SrFe10SnZnO19 (powder, hexagonal ferrite, 2a octahedral site, for Fe, 293 K) was studied experimentally, and its hyperfine field equals 43.79 T.

As measured, Fe3O4 (powder, magnetite, octahedral B site, main component, for Fe, 298 K) is found to have a hyperfine field of 45.8 T.